Values from experiment

In the laboratory, RbLiF2 (mean of 8 distances, for Rb-F) shows a bond length of 2.95 Å. In the laboratory, AlF3 (R-3, D0_14, for Al-F) shows a bond length of 1.795 Å. According to lab measurements, Tm3Fe5O12 (Ia-3d, garnet, tetrahedral Fe site, for Fe-O, 673 K) has a bond length of 1.863 Å. According to lab measurements, Na2Ca3Al2F14 (verneite, average over seven-fold coordination, for Na-F) has a bond length of 2.431 Å.